Experimental results

Experiment gives NaSbO3 (powder) a band gap of 3.6 eV.
Experiment gives GaN (F-43m, zincblende, direct, 300 K) a band gap of 3.24 eV.
Experiments find that HfO2 (film, from sum of electron and hole barriers to Si; equals lowest photoconductivity threshold, internal photoemission) has a band gap of 5.6 eV.
Experiment gives GaN (wurtzite, 298 K) a band gap of 3.39 eV.
Experiment gives GeSe (orthorhombic, indirect) a band gap of 1.1 eV.
Experiment gives Cu2ZnSn(S0.15Se0.85)4 (film, nominal composition, Cu-poor Zn-rich film) a band gap of 1.1 eV.
Experiments find that C (Fd-3m, diamond, 0 K) has a band gap of 5.48 eV.
Experiments find that Ru2Ge3 (high-temperature modification, thermal gap, resistivity vs temperature, 800 to 1100 K) has a band gap of 0.34 eV.
Experiments find that BaF2 has a band gap of 10.59 eV.
Experiment gives ZnS (direct, at zone centre, estimated for 0 K, 0 K) a band gap of 3.8 eV.
Experiments find that AlAs (F-43m, indirect) has a band gap of 2.16 eV.
Experiments find that SnTe (Fm-3m, NaCl type, direct, low temperature) has a band gap of 0.3 eV.